compound	melting point (measured) [°C]
KNO3	339
Cs2FeCl4	556
Nd3Te4	1862
Li2Cs2B2P4O15 (triclinic, congruent)	736
Al11Cr2 (incongruent)	1000
Y3Si4	1845
CaMgSiO4 (monticellite, incongruent)	1490
MoO3	791
CaBr2(H2O)6 (incongruent (peritectic))	34
Pt0.949Ir0.051 (Pt-5 wt% Ir)	1795
P2O5	422
Ca	850
SeCl4 (in sealed tube)	305
TaCl5	216
Co3V (ordered hexagonal phase only below 1070 C)	1400
MoBe12 (approximate)	1705
Ni3Ti (η, ordered hexagonal)	1395
Tl2O3 (cubic)	834
MgO (magnesia)	2852
Ar (solid, at 69 kPa)	-189
NdB6 (cubic, CsCl type)	2610
NaB3O5 (II)	728
BaTiO3 (hexagonal)	1612
Pt0.823Ru0.177 (solidus)	1833
Na2HPO4(H2O)12 (monoclinic)	34.6
I2	114.2
SiO2 (cristobalite)	1710
ZrO2 (β)	2690
TiC0.5N0.5 (solid solution, melting maximum)	3180
EuBr2 (SrBr2 type)	683
Ca3Si2O4N2 (cubic, approximate)	1580
Li2BeF4 (rhombohedral, willemite model structure, approximate value)	470